Experimental results

- FeS2 (Pa-3, pyrite, Debye-function fit to heat capacity data, calorimetric): Debye temperature (measured) 645 K
- Zr (effective value at T near half the Debye temperature, calorimetric): Debye temperature (measured) 240 K
- MnO (elastic, 298 K): Debye temperature (measured) 533 K
- KCl (sylvite, calorimetric, 23 to 550 K): Debye temperature (measured) 230 K
- Sr (Debye fit near T/theta = 0.3, calorimetric): Debye temperature (measured) 170 K
- RbBr (Fm-3m, NaCl type, elastic): Debye temperature (measured) 129 K
- BP: Debye temperature (measured) 982 K
- W (Im-3m, bcc): Debye temperature (measured) 288 K
- LiCl: Debye temperature (measured) 422 K
- Nd0.1Co4Sb12 (filled skutterudite, nominal filling, 3.2% void occupancy found, diffraction): Debye temperature (measured) 267 K
- CsFe(SO4)2(H2O)12 (counted per ion, not per atom, elastic): Debye temperature (measured) 134 K
- Pb (from heat capacity at T near half the Debye temperature, calorimetric): Debye temperature (measured) 85 K
- Cd (low-temperature limit, calorimetric, 0 K): Debye temperature (measured) 215 K
- H2O (ice, calorimetric): Debye temperature (measured) 315 K
- NbN0.73C0.17 (Fm-3m, B1, computed per mole of metal atoms only, calorimetric): Debye temperature (measured) 347 K
- LiH (average over temperature range, calorimetric, 0 to 298 K): Debye temperature (measured) 936 K
- Sn (tetragonal (white)): Debye temperature (measured) 180 K
- Sn (from measured elastic constants, elastic): Debye temperature (measured) 201.6 K
- GdNi2 (Fd-3m, MgCu2 type, Debye fit above the Curie point, corrected for 5 at.% oxide, calorimetric): Debye temperature (measured) 245 K
- Fe (0 K): Debye temperature (measured) 473 K
- TmTe (Fm-3m, NaCl structure, from measured elastic constants, elastic): Debye temperature (measured) 193 K
- LiCl (Fm-3m, NaCl structure, from room-temperature elastic constants, elastic, 298 K): Debye temperature (measured) 394 K
- ZnS (F-43m, sphalerite): Debye temperature (measured) 310 K
- LaNi4Cu (polycrystal, Haucke compound, calorimetric): Debye temperature (measured) 337.4 K